Experimental results

KF (from single-crystal elastic constants, 260 K) was studied experimentally, and its bulk modulus equals 32.9 GPa.
Th (fcc) was studied experimentally, and its bulk modulus equals 54 GPa.
Ir (Fm-3m, powder, fcc, 298 K) was studied experimentally, and its bulk modulus equals 360 GPa.
BN (F-43m, zincblende) was studied experimentally, and its bulk modulus equals 382 GPa.
NaF (from measured single-crystal elastic constants, 260 K) was studied experimentally, and its bulk modulus equals 49.1 GPa.
As measured, Ni2SiO4 (Pnma, olivine, adiabatic, Hill average of single-crystal constants, 298 K) is found to have a bulk modulus of 165.3 GPa.
CaO (Fm-3m, polycrystal, lime, adiabatic, 98% dense, 298 K) was studied experimentally, and its bulk modulus equals 105.9 GPa.
Cu (typical value) was studied experimentally, and its bulk modulus equals 140 GPa.